- Gd2Si2O7 (powder, type B (triclinic)): density (experimental) 6 g/cm³
- Fe1.2In1.87Se4 (R-3m, ZnIn2S4 type, three-packet rhombohedral, 298 K): density (experimental) 5.5 g/cm³
- FeS (P63/mmc, troilite, 301 K): density (experimental) 4.8 g/cm³
- Sm2(SO4)3(H2O)8 (C2/c, monoclinic): density (experimental) 2.9 g/cm³
- Cu2S (chalcocite, specific gravity): density (experimental) 5.8 g/cm³
- Cu (annealed, 293 K): density (experimental) 9 g/cm³
- FeSO4(OH)(H2O)2 (Pnma, parabutlerite): density (experimental) 2.5 g/cm³
- Mg (P63/mmc, hcp, 99.9% pure, 673 K): density (experimental) 1.7 g/cm³
- Zr3AlC2 (P63/mmc, theoretical density from lattice parameters): density (experimental) 5.8 g/cm³
- CoF2(H2O)4 (orthorhombic): density (experimental) 2.2 g/cm³
- Co(NH3)3(NO2)3 (298 K): density (experimental) 2 g/cm³
- Be(OH)2 (crystalline, 293 K): density (experimental) 1.9 g/cm³
- NiSO3(H2O)6 (P4/nbm, tetragonal): density (experimental) 1.8 g/cm³
- ScN (cubic, theoretical density): density (experimental) 4.2 g/cm³
- Y2Fe14B (tetragonal): density (experimental) 7.1 g/cm³
- SmSI (R-3m, rhombohedral): density (experimental) 5.3 g/cm³
- CuTeO3(H2O)2 (P212121, teineite): density (experimental) 3.9 g/cm³
- Sc2O3 (bcc): density (experimental) 3.9 g/cm³
- Pd40Cu30Ni10P20 (amorphous, bulk metallic glass): density (experimental) 9.3 g/cm³
- MnTe (P63/mmc, α, NiAs type, 298 K): density (experimental) 6.1 g/cm³
- Ca5(PO4)3F (P63/m, apatite, specific gravity): density (experimental) 3.2 g/cm³
- Fe2O3 (α (hematite)): density (experimental) 5.3 g/cm³
- Ti2AlC (211 MAX phase): density (experimental) 4.1 g/cm³
- FeCO3 (siderite, average for mineral): density (experimental) 3.8 g/cm³
- Si3N4 (amorphous, film, LPCVD silicon nitride, approximate value): density (experimental) 3.1 g/cm³
- Na2Ti2O3(Si2O6) (Pbcn, lorenzenite, measured specific gravity): density (experimental) 3.5 g/cm³
- Os (at 273 or 293 K): density (experimental) 22 g/cm³
- Ca3Fe2(SiO4)3 (andradite, listed as specific gravity): density (experimental) 3.8 g/cm³
- ClF3 (Pnma, 153 K): density (experimental) 2.5 g/cm³
- SbTa0.95Nb0.05O4 (Pna21, stibiotantalite): density (experimental) 7.3 g/cm³
- AlN: density (experimental) 3.3 g/cm³
- SiO2 (keatite, 298 K): density (experimental) 2.5 g/cm³